Laboratory data

When Dy2Ba4Cu7O15 (powder, approximate, 2-D ordering of Dy moments) is measured, the Néel temperature is 1.3 K.
Researchers measured Cr0.9902Fe0.0098 and found that its Néel temperature is 300 K.
Researchers measured YMnO3 and found that its Néel temperature is 76 K.
When Pb2Sr2TbCu3O8 (powder, Tb ordering, approximate) is measured, the Néel temperature is 5.5 K.
Researchers measured Cs4Co3F10 and found that its Néel temperature is 33 K.
Researchers measured CuCl2 (given only as magnetic transition) and found that its Néel temperature is 24 K.
Researchers measured NaTbMnWO6 (P21, higher of two magnetic transitions) and found that its Néel temperature is 15 K.
When TbSb (Fm-3m, NaCl type) is measured, the Néel temperature is 16.5 K.
Researchers measured CeCu2Ge2 (I4/mmm, ThCr2Si2 type) and found that its Néel temperature is 4.1 K.
When CeRh2Si2 is measured, the Néel temperature is 35 K.